Measured properties

- Ge (maximum, for Li, 1073 K): solid solubility (lab-measured) 7.5e+18 per cm³
- Si (maximum, for Nb): solid solubility (lab-measured) 5e+14 per cm³
- InP (for Co, 883 K): solid solubility (lab-measured) 3.5e+15 per cm³
- Si (maximum, for Cr): solid solubility (lab-measured) 1e+16 per cm³
- Si (maximum, for Li): solid solubility (lab-measured) 6e+19 per cm³
- Si (solubility limit in solid, depends on growth rate, for N): solid solubility (lab-measured) 4.5e+15 per cm³
- InAs (codoped, Zn/S = 3:1, total Zn + S, for Zn + S, 1073 K): solid solubility (lab-measured) 2.3e+20 per cm³
- SiC (P63mc, 6H, maximum, above 2500 C, for N): solid solubility (lab-measured) 6e+20 per cm³